{"formula": "Cu (dilute Au impurity in host (197Pt-doped), relative to Au metal, for Au, 4.2 K)", "source": "measured", "isomer shift [mm/s]": 4.2}
{"formula": "Fe2TiO5 (powder, pseudobrookite, orthorhombic, against iron metal, 4c site, prepared at 900 °C for 4 h, for Fe, 298 K)", "source": "measured", "isomer shift [mm/s]": 0.38}
{"formula": "Mg0.9Fe0.1SiO3 (garnet, relative to Fe; octahedral Fe2+; quenched from 18 GPa, 1800 C, for Fe, 298 K)", "source": "measured", "isomer shift [mm/s]": 1.11}
{"formula": "Mn1.6Cd0.4Sb2O7 (pyrochlore, relative to SnO2 (121Sn source), for Sb, 4.2 K)", "source": "measured", "isomer shift [mm/s]": 0}
{"formula": "TbRhSn (P-62m, Fe2P type, relative to BaSnO3 at 295 K, for Sn, 295 K)", "source": "measured", "isomer shift [mm/s]": 1.79}
{"formula": "UTe3O9 (against Cu(I) source at 80 K, for Te, 80 K)", "source": "measured", "isomer shift [mm/s]": 0.74}
{"formula": "FeCO3 (R-3c, siderite, relative to alpha-Fe, for Fe, 300 K)", "source": "measured", "isomer shift [mm/s]": 1.23}
{"formula": "Cu8(Fe0.8Zn0.2)3Sn2S12 (stannoidite, against SnO2; tetrahedral Sn4+, for Sn, 298 K)", "source": "measured", "isomer shift [mm/s]": 1.48}
{"formula": "Rb2WS4 (against W metal at 10 K, 100.1 keV transition, for W, 10 K)", "source": "measured", "isomer shift [mm/s]": -0.045}
{"formula": "CaZrTi0.8Nb0.6Fe0.6O7 (polycrystal, zirconolite, relative to metallic iron at 298 K, octahedral Fe site, for Fe, 298 K)", "source": "measured", "isomer shift [mm/s]": 0.34}
{"formula": "Fe (relative to alpha-Fe; metallic iron phase in fired ceramsite, for Fe, 298 K)", "source": "measured", "isomer shift [mm/s]": 0}
{"formula": "Ba0.5Dy0.5CoO3 (orthorhombic, low-energy line, 57Co-doped sample as source, against 310 stainless steel, for Fe, 298 K)", "source": "measured", "isomer shift [mm/s]": 0.03}
{"formula": "(NH4)3SbCl6 (relative to 121Sb in SnO2, for Sb, 80 K)", "source": "measured", "isomer shift [mm/s]": -16.8}
{"formula": "Dy2(SO4)3(H2O)8 (against Dy metal, for Dy)", "source": "measured", "isomer shift [mm/s]": -3.51}
{"formula": "DyCo3FeB (2c site, relative to alpha-Fe, for Fe, 85 K)", "source": "measured", "isomer shift [mm/s]": -0.007}
{"formula": "Cu2MnSnS4 (relative to SnO2, for Sn, 78 K)", "source": "measured", "isomer shift [mm/s]": 1.48}